Values from experiment

Experiments find that Pb(Lu0.5Nb0.5)O3 (monoclinic) has a unit cell of a = 4.15 Å.